Values from experiment

Experiments find that BiI (298 K) has a standard entropy of 29.5 cal/(mol K). Experiments find that La2S3 (Ce2S3 type, 298 K) has a standard entropy of 39.43 cal/(mol K). Experiments find that AlSb (298 K) has a standard entropy of 15.53 cal/(mol K). Experiment gives FeTe2 (298 K) a standard entropy of 23.95 cal/(mol K). Experiment gives U3O8 (α, orthorhombic, 298 K) a standard entropy of 67.5 cal/(mol K). Experiment gives CaSO4 (α, 298 K) a standard entropy of 25.9 cal/(mol K). Experiment gives MgAl2O4 (298 K) a standard entropy of 21.2 cal/(mol K). Experiments find that CsCl (298.15 K) has a standard entropy of 23.3 cal/(mol K). Experiment gives BaSi2O5 (298 K) a standard entropy of 36.8 cal/(mol K). Experiments find that SrCl2 (298 K) has a standard entropy of 28 cal/(mol K).